Laboratory data

- UO2 (298 K): formation enthalpy (experimental) -1084 kJ/mol
- B4C: formation enthalpy (experimental) -73.6 kJ/mol
- Cs2SO3 (298 K): formation enthalpy (experimental) -1134.7 kJ/mol
- SiO2 (298 K): formation enthalpy (experimental) -910 kJ/mol
- BeF2 (298 K): formation enthalpy (experimental) -1027.4 kJ/mol
- CaTiO3 (β, 298 K): formation enthalpy (experimental) -1660.6 kJ/mol
- FeCl2 (298 K): formation enthalpy (experimental) -342 kJ/mol
- Mn2Sb (tetragonal, 298 K): formation enthalpy (experimental) -32.6 kJ/mol
- AgNO3 (standard enthalpy): formation enthalpy (experimental) -123.02 kJ/mol
- Li2SO4: formation enthalpy (experimental) -1436 kJ/mol
- SrO2(H2O)8 (298 K): formation enthalpy (experimental) -3023 kJ/mol
- Cu2Se (α, 298 K): formation enthalpy (experimental) -59.3 kJ/mol
- CsClO3 (hexagonal): formation enthalpy (experimental) -407 kJ/mol
- TiBr2 (298 K): formation enthalpy (experimental) -402 kJ/mol
- NH4NO2 (solid, 298.15 K): formation enthalpy (experimental) -256.01 kJ/mol
- HfC0.96 (298 K): formation enthalpy (experimental) -223.3 kJ/mol